Laboratory data

As measured, HgTe (cinnabar, to NaCl structure) is found to have a transition pressure of 8.6 GPa. Ce (mC4-Ce type, to tI2-In type, 298 K) was studied experimentally, and its transition pressure equals 12.2 GPa. As measured, Ce (Fm-3m, collapsed ccp (cF4-Cu type), to monoclinic mC4-Ce) is found to have a transition pressure of 5.1 GPa. As measured, HgBr2 (II, to III, 423 K) is found to have a transition pressure of 2.5 GPa. As measured, Tb4O7 (cubic fluorite, to probably cotunnite-type orthorhombic, approximate) is found to have a transition pressure of 27 GPa. H2S (molecular, molecular dissociation) was studied experimentally, and its transition pressure equals 44 GPa. KNbO3 (from second to third new high-pressure crystalline phase, 298 K) was studied experimentally, and its transition pressure equals 9 GPa. As measured, Fe (Im-3m, bcc, to hcp, onset on compression, approximate, complete at about 20 GPa, 298 K) is found to have a transition pressure of 16 GPa. MnSe (Fm-3m, α, B1, to B8 structure, approximate, phases coexist up to 15 GPa, 298 K) was studied experimentally, and its transition pressure equals 10 GPa. As measured, P (black phosphorus (A17, orthorhombic), onset, to semimetallic hexagonal structure, approximate) is found to have a transition pressure of 5 GPa. As measured, Te (Te I, rh(3), to monoclinic sm(4) Te II, metallic, 298 K) is found to have a transition pressure of 4 GPa. As measured, CdTe (cinnabar, to NaCl structure, on pressure increase, 298 K) is found to have a transition pressure of 3.9 GPa. As measured, LiInCr4O8 (powder, cubic ambient-pressure phase, to tetragonal HP-1, I-4m2; approximate, on compression, non-hydrostatic) is found to have a transition pressure of 14 GPa. As (R-3m, α (α-As type, hR2), to β, α-Po type (cP1)) was studied experimentally, and its transition pressure equals 25 GPa. As measured, Sb (Sb-II, to bcc) is found to have a transition pressure of 28 GPa. As measured, HgS (Fm-3m, NaCl, to distorted NaCl structure, on pressure increase, 298 K) is found to have a transition pressure of 52 GPa.